Reported measurements

- Au5Hg8 (cI52): unit cell (measured) a = 9.92 Å
- Cs3Zr2I9 (P63/mmc, Cs3Cr2Cl9 type): unit cell (measured) a = 8.269 Å, c = 19.908 Å
- ZrSi0.9As0.4Te0.7 (tetragonal): unit cell (measured) a = 3.746 Å, c = 8.549 Å
- Cs4Ge4Se12 (orthorhombic): unit cell (measured) a = 15.193 Å, b = 13.944 Å, c = 12.845 Å
- Fe2TiO4 (Fd-3m, ulvöspinel, inverse spinel): unit cell (measured) a = 8.533 Å
- Hf (P63/mmc, hcp): unit cell (measured) a = 3.19 Å, c = 5.05 Å
- Na4Sn2Ge4O12(OH)4 (triclinic cell): unit cell (measured) a = 5.778 Å, b = 11.615 Å, c = 5.549 Å
- PdMg (Pm-3m, B2): unit cell (measured) a = 3.17 Å
- ZrSiO4 (I41/amd, zircon, natural lunar, pink): unit cell (measured) a = 6.616 Å
- NbSi2 (P6222, C40): unit cell (measured) a = 4.79 Å, c = 6.58 Å
- Fe0.2Ni0.8 (Fm-3m, fcc, 298 K): unit cell (measured) a = 3.54 Å
- Mo2B5 (hexagonal): unit cell (measured) a = 3.012 Å
- TaIr (P42/mnm, σ): unit cell (measured) a = 9.938 Å, c = 5.172 Å
- Bi0.9Gd0.1FeO3 (R3c, powder, rhombohedral R3c): unit cell (measured) a = 5.567 Å, c = 13.813 Å
- CrF3 (R-3c, VF3 type): unit cell (measured) a = 4.989 Å, c = 13.219 Å
- Ca2Hg (Co2Si type): unit cell (measured) a = 7.86 Å, b = 4.89 Å, c = 9.87 Å
- FeCl3 (R-3, molysite): unit cell (measured) c = 17.29 Å
- Fe2CdO4 (spinel): unit cell (measured) a = 8.748 Å
- La2NiO4 (I4/mmm, K2NiF4 type): unit cell (measured) a = 3.876 Å, c = 12.683 Å
- Ga2InAsS3 (powder, cubic): unit cell (measured) a = 5.385 Å
- Be2B3: unit cell (measured) a = 7.25 Å, c = 8.46 Å
- Ca0.4La0.4TiO3: unit cell (measured) a = 5.47 Å, b = 5.46 Å, c = 7.71 Å
- BN (P63mc, wurtzite, 300 K): unit cell (measured) a = 2.55 Å
- Tl0.4LaSrCu1.6O5 (P4/mmm, powder, TlBa2CuO5 type, nominal composition): unit cell (measured) a = 3.771 Å, c = 8.856 Å